Measured properties

[lab-measured] H2SO4(H2O)2 (congruent): melting point = -40 °C
[lab-measured] Mo3Si (cubic, incongruent (peritectic)): melting point = 2040 °C
[lab-measured] CdCl2 (R-3m, rhombohedral): melting point = 568 °C
[lab-measured] Po (rounded to nearest 10 C): melting point = 250 °C
[lab-measured] S4N4: melting point = 178 °C
[lab-measured] Cs2AlP3O10: melting point = 780 °C
[lab-measured] LiAlCl4: melting point = 132 °C
[lab-measured] KOH(H2O) (congruent, hydrate in the salt-water system): melting point = 143 °C
[lab-measured] Ag (ccp): melting point = 962 °C
[lab-measured] NaBO2(H2O)4: melting point = 57 °C
[lab-measured] Cr2(SO4)3(H2O)18: melting point = 80 °C
[lab-measured] Cs2S6: melting point = 186 °C
[lab-measured] HBO2 (cubic): melting point = 236 °C
[lab-measured] UAs (highest observed, decomposes before melting): melting point = 2700 °C
[lab-measured] Na2S5: melting point = 258 °C
[lab-measured] TlB(CN)4 (tetragonal): melting point = 370 °C
[lab-measured] Sr3(PO4)2: melting point = 1650 °C
[lab-measured] LiYF4 (I41/a, scheelite): melting point = 830 °C
[lab-measured] TmI2 (P-3m1, CdI2 type): melting point = 756 °C
[lab-measured] PCl5: melting point = 167 °C
[lab-measured] CaHfO3 (approximate): melting point = 2470 °C
[lab-measured] FeCl3: melting point = 309 °C
[lab-measured] Co2As: melting point = 959 °C
[lab-measured] Rb2BaCl4 (incongruent): melting point = 638 °C
[lab-measured] HSO3F: melting point = -89 °C
[lab-measured] XeF2 (solid, triple point): melting point = 129 °C
[lab-measured] Ag3Ga3SnSe8 (incongruent): melting point = 656 °C
[lab-measured] YBa2Cu3O7 (Y-123, incongruent, peritectic, approximate; oxygen content 7-x): melting point = 1020 °C
[lab-measured] NdBr2 (Pnma, PbCl2 type): melting point = 725 °C
[lab-measured] Fe (bcc): melting point = 1540 °C
[lab-measured] LiNbO3 (congruent composition, 48.6 mol% Li2O): melting point = 1240 °C
[lab-measured] Si3Br8: melting point = 46 °C